Measured properties

As measured, Cd (P63/mmc, hcp, 273 to 373 K) is found to have a linear thermal expansion coefficient of 30 10⁻⁶/K.

W2C (hexagonal, along a, 285 to 673 K) was studied experimentally, and its linear thermal expansion coefficient equals 6.4 10⁻⁶/K.

H2O (ice, 223 K) was studied experimentally, and its linear thermal expansion coefficient equals 45.6 10⁻⁶/K.

Se (P3121, trigonal, in the basal plane) was studied experimentally, and its linear thermal expansion coefficient equals 74 10⁻⁶/K.

Pb (fcc, 273 to 373 K) was studied experimentally, and its linear thermal expansion coefficient equals 29.2 10⁻⁶/K.

As measured, Al(PO3)3 (amorphous) is found to have a linear thermal expansion coefficient of 5.7 10⁻⁶/K.

AlSb was studied experimentally, and its linear thermal expansion coefficient equals 4.1 10⁻⁶/K.

La2CuO4 (mean value, 293 to 1273 K) was studied experimentally, and its linear thermal expansion coefficient equals 13.8 10⁻⁶/K.